- In (annealed, 293 K): Young's modulus (experimental) 10.49 GPa
- Ag0.43Pb18Sb1.2Te20 (polycrystal, hot pressed): Young's modulus (experimental) 57.92 GPa
- Pb (423 K): Young's modulus (experimental) 17.55 GPa
- C (diamond, approximate, AFM tip material): Young's modulus (experimental) 1220 GPa
- Au (film): Young's modulus (experimental) 57 GPa
- Al6Si2O13 (273 to 373 K): Young's modulus (experimental) 250 GPa
- Ba (Im-3m, BCC, 298 K): Young's modulus (experimental) 12.4 GPa
- Al2TiO5 (ceramic): Young's modulus (experimental) 17 GPa
- Cr3C2 (orthorhombic): Young's modulus (experimental) 370 GPa
- TiB2 (ceramic, 298 K): Young's modulus (experimental) 570 GPa
- Si3N4 (ceramic, dense sintered, 298 K): Young's modulus (experimental) 304 GPa
- Bi2S2.52Se0.29Cl0.19 (polycrystal, orthorhombic, >90% dense, textured, 298 K): Young's modulus (experimental) 43.9 GPa
- TiAl (P4/mmm, polycrystal, L1_0 (gamma), single-phase, composition off-stoichiometric, as extruded, 1273 K): Young's modulus (experimental) 95.8 GPa
- SiC (P63mc, 4H, along [2-1-10]): Young's modulus (experimental) 481 GPa
- Mg (commercially pure, approximate): Young's modulus (experimental) 44.8 GPa
- BN (ceramic, hexagonal, hot-pressed, parallel to pressing, 973 K): Young's modulus (experimental) 10.34 GPa
- Al23O27N5 (Fd-3m, ceramic, γ-AlON, spinel): Young's modulus (experimental) 323.4 GPa
- Ta2O5 (film, about 1 um sputtered coating on stainless steel): Young's modulus (experimental) 108.1 GPa
- Ti (P63/mmc, α, hcp, in the basal plane, 298 K): Young's modulus (experimental) 100 GPa
- ZrN (Fm-3m, rocksalt, 298 K): Young's modulus (experimental) 460 GPa
- BeO (listed as reinforcing material): Young's modulus (experimental) 400 GPa
- Al2O3 (fiber FP, parallel to fiber axis): Young's modulus (experimental) 385 GPa
- C (graphite, approximate, measured on carbon whiskers, in the basal plane): Young's modulus (experimental) 800 GPa
- Sm2O3 (293 K): Young's modulus (experimental) 138 GPa